formula	piezoelectric coefficient d11 (measured) [pC/N]
AlPO4 (sign undetermined)	3.3
GaPO4 (alpha-quartz type, IEEE 176-1987 signs, right-handed crystal, 773 K)	4.5